{"formula": "Mg2Sn (Fm-3m, antifluorite, 300 K)", "source": "lab-measured", "thermal conductivity [W/(m K)]": 9.2}
{"formula": "Li2O (773 K)", "source": "lab-measured", "thermal conductivity [W/(m K)]": 4.7}
{"formula": "Pu0.934Ga0.066 (δ, 573 K)", "source": "lab-measured", "thermal conductivity [W/(m K)]": 12.97}
{"formula": "SiC (ceramic, 1 wt% Al additive, 1% porosity, 298 K)", "source": "lab-measured", "thermal conductivity [W/(m K)]": 60}